Laboratory data

formula, source, piezoelectric coefficient d31 [pC/N]
"K0.562Na0.438Nb0.768Ta0.232O3 (perovskite, domain-engineered, poled along [001], 298 K)", lab-measured, -77
"BaTi0.95Zr0.05O3 (ceramic, poled)", lab-measured, -60
CdSe, lab-measured, -3.92
"BaTiO3 (tetragonal perovskite, single domain, strongly polarized, 298 K)", lab-measured, -36.7
"Pb(Ti0.48Zr0.52)O3 (ceramic, perovskite, tetragonal, poled)", lab-measured, -94
BaTiO3, lab-measured, -35
"Pb0.99Mo0.01Zr0.62Ti0.37O3 (ceramic, sintered in air, poled at 4 MV/m)", lab-measured, -47
"Pb(Yb0.5Nb0.5)0.55Ti0.45O3 ([001] poled, domain engineered)", lab-measured, -550
"(Pb0.94Sr0.06)(Ti0.47Zr0.53)O3 (ceramic, poled ceramic)", lab-measured, -123
"BaTiO3 (ceramic, poled)", lab-measured, -58.5
"CdSe (hexagonal, class 6mm)", lab-measured, -3.9
"SrB4O7 (converse effect, printed in pm/V, 295 K)", lab-measured, 1.16
"BaZr0.2Ti0.8O3 (ceramic, magnitude, sign not printed; SPS at 1100 C, annealed at 1300 C)", lab-measured, 43
"PbLi0.015Mg0.0198Nb0.0852Zr0.44Ti0.44O3 (ceramic, 0.7 wt% MnO2 added, poled, density 7.88 g/cm3, dry milled after calcination)", lab-measured, -50
"BaTiO3 (tetragonal, [111]-poled multidomain, 13.3 um domains, along [111], 298 K)", lab-measured, -134.7
BaTiO3, lab-measured, -58